Reported measurements

Rb3TiBr6 | experimental | formation enthalpy -455.1 kcal/mol
UO3 (298 K) | experimental | formation enthalpy -294 kcal/mol
ZrC (cubic face-centered) | experimental | formation enthalpy -47.7 kcal/mol
PuF6 (298 K) | experimental | formation enthalpy -430 kcal/mol
FeCl3 (molysite) | experimental | formation enthalpy -95.8 kcal/mol
H3PO4 | experimental | formation enthalpy -302.6 kcal/mol
CaCO3 (calcite, 298 K) | experimental | formation enthalpy -289.5 kcal/mol
NH4Br (solid) | experimental | formation enthalpy -65.35 kcal/mol